composition & method & heat capacity [J/(mol K)] \\
\hline
Ce (298.15 K) & experiment & 27 \\
Pt (mean over 0-100 C, 273 to 373 K) & experiment & 26.5 \\
Be (α hcp, 293 K) & experiment & 17 \\
Tl3PO4 (298 K) & experiment & 163.76 \\
Bi (mean over range, 273 to 373 K) & experiment & 26 \\
CoSb (mean over 17-100 C, 290 to 373 K) & experiment & 51.2 \\
HgO (red, 298 K) & experiment & 45.73 \\
Al (Fm-3m, fcc, 99.5% purity, 293 K) & experiment & 24 \\
KH2AsO4 (mean over range, 289 to 319 K) & experiment & 132 \\
Ti (approximate) & experiment & 25.8 \\
Si (α) & experiment & 19.7 \\
Mg(OH)2 (brucite, smoothed fit to measured heat capacities, 298 K) & experiment & 76.7 \\
CrSi2 (298.15 K) & experiment & 63.6 \\
Be (polycrystal, grade I-70H) & experiment & 16.4 \\
HgO (red) & experiment & 43.89 \\
P (α-white, 298 K) & experiment & 23.2 \\
Au (historical Dulong-Petit data) & experiment & 24.6 \\
AgI (298.15 K) & experiment & 56.4 \\
PbF2 (α, 298.15 K) & experiment & 72.3 \\
Hg2Cl2 (280 to 372 K) & experiment & 103 \\
CaH2 (Pnma, 298.15 K) & experiment & 41 \\
CuSO4(H2O)3 (mean over the temperature range, 273 to 293 K) & experiment & 205.1 \\
Fe2O3 (293 K) & experiment & 100 \\
BaCl2(H2O)2 (powder, 273 to 293 K) & experiment & 154.1 \\